Experimental results

In the laboratory, Nb (Im-3m, (111) face, bcc) shows a work function of 3.88 eV. According to lab measurements, Mo (approximate value) has a work function of 4.3 eV. In the laboratory, Cu shows a work function of 4.81 eV. In the laboratory, Mg shows a work function of 3.7 eV. According to lab measurements, Cu ((111) face) has a work function of 4.76 eV. In the laboratory, CaO (Richardson constant A = 25.7 A/cm2/K2) shows a work function of 2.24 eV. In the laboratory, Re (polycrystal, flagged as not well substantiated) shows a work function of 4.96 eV. According to lab measurements, V has a work function of 4.44 eV. According to lab measurements, Bi2Te3 has a work function of 5.1 eV. According to lab measurements, W has a work function of 4.46 eV. In the laboratory, Ni ((110) face) shows a work function of 4.72 eV. According to lab measurements, C (graphite, highly oriented pyrolytic graphite, approximate value) has a work function of 4.6 eV. According to lab measurements, GaSb (300 K) has a work function of 4.76 eV. According to lab measurements, Sc (hexagonal close packed) has a work function of 3.5 eV. In the laboratory, W shows a work function of 4.58 eV. According to lab measurements, SrO (apparent, from Richardson plot) has a work function of 2.2 eV. According to lab measurements, TaN (film, approximate, gate metal) has a work function of 4.3 eV. In the laboratory, PrB6 (thermionic) shows a work function of 3.35 eV. According to lab measurements, Mg (average of reported values) has a work function of 3.67 eV. According to lab measurements, Ta (approximate, surface state affects value) has a work function of 4.13 eV. In the laboratory, Mo (Richardson plot, A = 60.2 A/cm2/K2) shows a work function of 4.44 eV. In the laboratory, Sr shows a work function of 2.25 eV. According to lab measurements, LaB6 (cubic hexaboride) has a work function of 2.74 eV. In the laboratory, Be shows a work function of 4.98 eV. In the laboratory, ZnO ((0001) face, Zn-terminated, in UHV) shows a work function of 4.3 eV. In the laboratory, Ti (P63/mmc, hcp) shows a work function of 4.53 eV. According to lab measurements, Bi has a work function of 4.26 eV. In the laboratory, Si ((111) face, p-type) shows a work function of 4.6 eV. In the laboratory, BaO (apparent, from Richardson plot) shows a work function of 1.5 eV. In the laboratory, Cs (approximate, surface-state dependent) shows a work function of 1.94 eV. In the laboratory, Ru shows a work function of 4.5 eV. In the laboratory, Ni (1180 K) shows a work function of 5.2 eV.